- TiO2 (film, anatase, sprayed film, substrate at 300 C, optical transmission and reflection): optical gap (lab-measured) 3.43 eV
- ZnO (film, direct-transition extrapolation, thin film annealed at 150 C, optical absorption): optical gap (lab-measured) 3.24 eV
- CdS (film, hexagonal, direct, air annealed with CdCl2, chemical bath pH 8.3, optical transmission): optical gap (lab-measured) 2.3 eV
- K0.46Bi0.46Ba0.08TiO3 (ceramic, direct, (αhν)^2 plot, UV-visible Tauc plot): optical gap (lab-measured) 3.05 eV
- LiNbO3 (film, direct, Tauc extrapolation, optical absorption): optical gap (lab-measured) 4.2 eV
- HfSe2 (P-3m1, C6): optical gap (lab-measured) 1.08 eV
- AgGaSe2 (77 K): optical gap (lab-measured) 1.83 eV
- SnO2 (film, undoped, hydrolysis-deposited): optical gap (lab-measured) 3.82 eV
- Ga0.903Sb0.097N (P63mc, film, wurtzite, direct, sputtered at 300 C, UV-Vis Tauc plot, 298 K): optical gap (lab-measured) 2.81 eV
- Si0.62N0.38 (amorphous, film, hydrogenated): optical gap (lab-measured) 2.2 eV
- C (amorphous, film): optical gap (lab-measured) 0.5 eV
- CdS (film, chemical bath deposited film): optical gap (lab-measured) 2.43 eV
- BaTiO3 (film, sputtered polycrystalline, 8 nm grain size): optical gap (lab-measured) 3.68 eV
- TiO2 (I41/amd, film, anatase, doped with 0.74 at% Nb, annealed at 400 °C): optical gap (lab-measured) 3.16 eV
- CdTe (film, approximate; anodic film on Cd, containing oxygen, photocurrent spectroscopy): optical gap (lab-measured) 1.5 eV
- Sm2TiO5 (film, oxidised Sm/TiO2 bilayer on quartz, Tauc plot, 298 K): optical gap (lab-measured) 4.7 eV